Task: give the experimental result for (NH4)2(H3O)0.17Pt(CN)4Cl0.42(H2O)2.83 (P4mm, shorter of two intrachain distances, for Pt-Pt, 298 K).
Answer: bond length 2.91 Å

Task: give the experimental result for LiNdP4O12 (C2/c, shortest of four distinct Nd-O distances, for Nd-O).
Answer: bond length 2.38 Å